Experiment gives CuFe2O4 (cubic spinel, 0 K) a saturation moment per atom of 0.329 μB. Experiments find that Y3Co11B4 has a saturation moment per atom of 0.261 μB. Experiment gives NpMn2 (polycrystal, Laves phase, extrapolated to saturation, 5 K) a saturation moment per atom of 0.133 μB. Experiment gives Ti0.93Co0.07O2 (film, printed per Co, grown on LaAlO3) a saturation moment per atom of 0.00747 μB. Experiments find that Co (film, approximate; 3 monolayer epitaxial film sandwiched in Ag(001), strained, not bulk, 5 K) has a saturation moment per atom of 1.7 μB. Experiments find that FeCr2O4 (measured at 10 kOe, 4.2 K) has a saturation moment per atom of 0.12 μB. Experiments find that Fe2.65N (ε) has a saturation moment per atom of 1.03 μB. Experiments find that La1.2Sr1.8Mn2O7 (low temperature) has a saturation moment per atom of 0.592 μB. Experiments find that GdFe11Ti (I4/mmm, ThMn12 type, 4.2 K) has a saturation moment per atom of 0.9585 μB. Experiments find that ErPd2Si (Pnma, Fe3C type) has a saturation moment per atom of 1.66 μB. Experiment gives CuCr2Se3Br (Fd-3m, spinel) a saturation moment per atom of 0.75 μB. Experiment gives MnP (B31 type, orthorhombic, ferromagnetic state, above 50 K helical transition, along b) a saturation moment per atom of 0.65 μB. Experiment gives Mg1.1Fe1.8Sn0.1O4 (Fd-3m, spinel, slowly cooled) a saturation moment per atom of 0.141 μB. Experiments find that Mn0.5Zn0.5Fe2O4 (Fd-3m, spinel) has a saturation moment per atom of 1 μB. Experiments find that MnSb (P63/mmc, NiAs type, 0 K) has a saturation moment per atom of 1.75 μB. Experiment gives Co (fcc, extrapolated from measurements above the hcp-fcc transformation) a saturation moment per atom of 1.751 μB. Experiments find that Y3CoNi12B2 (in 5 T, 5 K) has a saturation moment per atom of 0.0867 μB. Experiments find that GdNi4B has a saturation moment per atom of 1.07 μB. Experiment gives Y3Fe4.9Ni0.1O11.9F0.1 (Ia-3d, garnet, 0 K) a saturation moment per atom of 0.26 μB. Experiments find that Ba3Mg2Fe24O41 (Z-type, 0 K) has a saturation moment per atom of 0.343 μB. Experiment gives CoFe2O4 (spinel, in the basal plane, 10 K) a saturation moment per atom of 0.521 μB. Experiments find that Fe3O4 (Fd-3m, spinel, 0 K) has a saturation moment per atom of 0.586 μB. Experiment gives SrFe12O19 (derived from saturation polarization, 0 K) a saturation moment per atom of 0.625 μB. Experiment gives Zn0.95V0.05O (P63mc, film, wurtzite, polycrystalline film grown at 650 C) a saturation moment per atom of 0.0015 μB.